Measured properties

[measured] InP (r41): Pockels coefficient = 1.6 pm/V
[measured] LiTaO3 (trigonal, r33): Pockels coefficient = 30.5 pm/V
[measured] KNbO3 (at 633 nm, orthorhombic, r51, unclamped): Pockels coefficient = 105 pm/V
[measured] CdTe (at 23350 nm, r41, unclamped): Pockels coefficient = 5.5 pm/V
[measured] KH2PO4 (at 546 nm, r41, unclamped): Pockels coefficient = 8.7 pm/V
[measured] KH2PO4 (at 656 nm, -42m, r63, clamped): Pockels coefficient = 9.7 pm/V
[measured] Bi4(GeO4)3 (r41, unclamped, at 0.45-0.62 um): Pockels coefficient = 1.03 pm/V
[measured] GaAs (at 1500 nm, r41, clamped, 298 K): Pockels coefficient = -1.53 pm/V
[measured] PbTiO3 (tetragonal, r13): Pockels coefficient = 13.8 pm/V
[measured] ZnO (at 600 nm, r33): Pockels coefficient = 2.6 pm/V
[measured] Pb0.86La0.14(Zr0.3Ti0.7)0.965O3 (ceramic, r_c): Pockels coefficient = 112 pm/V
[measured] Ba2NaNb5O15 (at 633 nm, orthorhombic, r23, at 100 MHz): Pockels coefficient = 8 pm/V
[measured] GaAs (longitudinal effect): Pockels coefficient = 1.2 pm/V
[measured] GaAs (F-43m, at 1500 nm, zincblende, r41, clamped, from unclamped value and measured elastooptic p44, high-resistivity Cr-doped): Pockels coefficient = -1.53 pm/V
[measured] GaAs (at 10600 nm, r41, 298 K): Pockels coefficient = 1.51 pm/V
[measured] LiTaO3 (rhombohedral, 3m, r33, clamped): Pockels coefficient = 30.3 pm/V
[measured] ZnGeP2 (I-42d, at 3390 nm, chalcopyrite, r41, clamped): Pockels coefficient = 1.6 pm/V
[measured] KH2AsO4 (at 546 nm, r41, unclamped): Pockels coefficient = 12.5 pm/V
[measured] BaTiO3 (r42, clamped (high frequency), 298 K): Pockels coefficient = 820 pm/V
[measured] BaTiO3 (at 488 nm, r42 = r51): Pockels coefficient = 1640 pm/V
[measured] Bi12GeO20 (r41, unclamped): Pockels coefficient = 4.1 pm/V
[measured] CdTe (at 27950 nm, r41): Pockels coefficient = 5.04 pm/V
[measured] Ba2NaNb5O15 (orthorhombic, r42): Pockels coefficient = 92 pm/V
[measured] NaNH4SeO4(H2O)2 (phase I, orthorhombic, r63, 296 K): Pockels coefficient = 2 pm/V
[measured] LiNbO3 (at 633 nm, r22 (r222), unclamped, 0.5 mol% In-doped congruent, 298 K): Pockels coefficient = 4.6 pm/V
[measured] LiNbO3 (at 633 nm, r22, clamped, absolute value, congruent, 1 mol% ZrO2, 298 K): Pockels coefficient = 3.5 pm/V
[measured] GdCa4O(BO3)3 (at 632.8 nm, r62, unclamped, 298 K): Pockels coefficient = 0.8 pm/V
[measured] Sr0.75Ba0.25Nb2O6 (tetragonal, r51): Pockels coefficient = 42 pm/V
[measured] LiNbO3 (at 633 nm, r22 clamped, absolute value, congruent, doped 2.5 mol% ZrO2, 298 K): Pockels coefficient = 3.6 pm/V
[measured] LiNbO3 (trigonal, r51, congruent): Pockels coefficient = 28 pm/V
[measured] NH4H2PO4 (r63, low frequency (unclamped)): Pockels coefficient = -8.5 pm/V
[measured] CdS (P63mc, at 10600 nm, greenockite, r51, unclamped): Pockels coefficient = 1.7 pm/V